Reported measurements

As measured, Cu (commercial purity, copper 110) is found to have a longitudinal speed of sound of 4.7 km/s. Nb (cubic, 0 K) was studied experimentally, and its longitudinal speed of sound equals 5.122 km/s. KAlSi3O8 (orthoclase) was studied experimentally, and its longitudinal speed of sound equals 5.69 km/s. As measured, Mg2SiO4 (isotropic average, from elastic constants, 1700 K) is found to have a longitudinal speed of sound of 7.79 km/s. As measured, Mg0.85Fe0.15SiO3 (orthopyroxene, along [011]) is found to have a longitudinal speed of sound of 7.806 km/s. C (Fd-3m, diamond) was studied experimentally, and its longitudinal speed of sound equals 17.5 km/s. MgO (Fm-3m, rock salt, Hill average of single-crystal constants, 293 K) was studied experimentally, and its longitudinal speed of sound equals 9.696 km/s. As2S3 (amorphous) was studied experimentally, and its longitudinal speed of sound equals 2.5 km/s. Cu0.706Zn0.294 (70/30 brass, isotropic) was studied experimentally, and its longitudinal speed of sound equals 4.7 km/s. Te (along [100], 298 K) was studied experimentally, and its longitudinal speed of sound equals 2.2 km/s. KMg3AlSi3O10(OH)2 (phlogopite, sample of density 2.82 g/cm3, along [010]) was studied experimentally, and its longitudinal speed of sound equals 7.97 km/s. As measured, Lu2O3 (Ia-3, polycrystal, Mn2O3 type, 96% dense, 293 K) is found to have a longitudinal speed of sound of 5.073 km/s. Zn (bulk (plate) velocity) was studied experimentally, and its longitudinal speed of sound equals 4.21 km/s. As measured, B4C is found to have a longitudinal speed of sound of 13.3 km/s. As measured, CaCO3 (calcite, isotropic polycrystalline average) is found to have a longitudinal speed of sound of 6.53 km/s. As measured, NaCl (along [110], 298 K) is found to have a longitudinal speed of sound of 4.71 km/s.